Experimental results

SiO2 (amorphous, film, at Si-SiO2 interface) by measurement -> electron affinity 0.9 eV